Values from experiment

compound	electron mass (experimental) [m_e]
AgCl (polaron mass, at 5 K or lower, 5 K)	0.411
CuCl (γ)	0.415
SnO2 (along c)	0.234
HgTe (5.1e+17 carriers per cm³, at Fermi level, degenerate n-type, 300 K)	0.029
GaAs (density-of-states (averaged over bands))	0.067
SnO2 (film, degenerate n-type, Cl-doped, classical Drude analysis)	0.17
Si (Fd-3m, diamond, longitudinal)	0.9163
CdSe (300 K)	0.13
GaP (n-type, 300 K)	0.35
Ga2O3 (C2/m, β, low and moderate electron concentrations)	0.28
PbSe (n-type, average for 1-2e17 cm-3, apparent Faraday mass assuming spherical energy surfaces, 300 K)	0.114
GaP (conductivity mass, X minimum)	0.35